Measured properties

## BaTiO3 (ceramic, type B commercial ceramic, approximate)
Experimental results
ferroelectric Curie temperature: 115 °C

## Ba0.99Cu0.01TiO3 (ceramic, nominal composition, 80% dense)
Experimental results
ferroelectric Curie temperature: 125 °C

## (NH4)2SO4 (first-order transition)
Experimental results
ferroelectric Curie temperature: -49.5 °C

## Bi4Ti3O12 (ceramic, sintered from mechanochemically activated powder, >95% dense)
Experimental results
ferroelectric Curie temperature: 646 °C

## La2Ti2O7 (perovskite layer structure)
Experimental results
ferroelectric Curie temperature: 1500 °C

## K3Li2Nb5O15 (film, single-crystal film, RF sputtered)
Experimental results
ferroelectric Curie temperature: 460 °C

## Sr2KNb5O15 (tetragonal tungsten bronze)
Experimental results
ferroelectric Curie temperature: 156 °C

## BaTiO3 (approximate; structural change at Curie point, seen in reduced samples)
Experimental results
ferroelectric Curie temperature: 120 °C

## K0.5Na0.5NbO3 (orthorhombic perovskite)
Experimental results
ferroelectric Curie temperature: 400 °C

## Bi3Ti1.5W0.5O9 (Aurivillius)
Experimental results
ferroelectric Curie temperature: 735 °C

## LiTaO3 (approximate)
Experimental results
ferroelectric Curie temperature: 700 °C

## KNbO3 (perovskite, approximate, tetragonal to cubic transition)
Experimental results
ferroelectric Curie temperature: 435 °C

## Ca0.95Sm0.05Bi2Nb2O9 (ceramic, Aurivillius, textured 88%, TGG)
Experimental results
ferroelectric Curie temperature: 941 °C

## LiTaO3 (stoichiometric composition)
Experimental results
ferroelectric Curie temperature: 675 °C

## Bi7Ti4NbO21 (ceramic, Bi3TiNbO9-Bi4Ti3O12 intergrowth)
Experimental results
ferroelectric Curie temperature: 841 °C

## K0.8Na0.2NbO3 (tetragonal-cubic transition, at 10 kHz, along [001])
Experimental results
ferroelectric Curie temperature: 455 °C